## Fe0.412Ni0.588 (polycrystal, 293 K)
Measured results
resistivity: 21.6 μΩ cm

## Na (273 K)
Measured results
resistivity: 4.2 μΩ cm